Reported measurements

Researchers measured Al2O3 (trigonal, along c) and found that its longitudinal speed of sound is 11.15 km/s. When MgO (Fm-3m, periclase) is measured, the longitudinal speed of sound is 9.68 km/s. Researchers measured W and found that its longitudinal speed of sound is 5.22 km/s. When Al2O3 is measured, the longitudinal speed of sound is 11 km/s. When Ge (along [111]) is measured, the longitudinal speed of sound is 5.54 km/s. When Na2Al2Si3O10(H2O)2 (natrolite, quasi-longitudinal, along [101]) is measured, the longitudinal speed of sound is 6.45 km/s. Researchers measured Ni and found that its longitudinal speed of sound is 6.02 km/s. Researchers measured KNa3Al4Si4O16 (nepheline, hexagonal, Hill average of single-crystal stiffnesses, 298 K) and found that its longitudinal speed of sound is 6.033 km/s. Researchers measured Pr and found that its longitudinal speed of sound is 2.74 km/s. Researchers measured Mg2SiO4 (forsterite, along [100]) and found that its longitudinal speed of sound is 10.093 km/s. Researchers measured SiO2 (P42/mnm, polycrystal, stishovite, 298 K) and found that its longitudinal speed of sound is 11.78 km/s. When Mg1.86Fe0.14SiO4 (olivine, quasi-longitudinal, along [011]) is measured, the longitudinal speed of sound is 7.976 km/s. Researchers measured Y3Al5O12 (Ia-3d, garnet) and found that its longitudinal speed of sound is 8.56 km/s. When Fe2TiO4 (Fd-3m, polycrystal, spinel) is measured, the longitudinal speed of sound is 5.68 km/s. When Na0.52WO3 (cubic, Hill average from measured single-crystal constants, 521 K) is measured, the longitudinal speed of sound is 7.266 km/s. Researchers measured Ni (polycrystal, 293 K) and found that its longitudinal speed of sound is 5.63 km/s.